composition, source, density [g/cm³]
Cr11Ge8, measured, 7.48
"NiO (bunsenite, 298 K)", measured, 6.898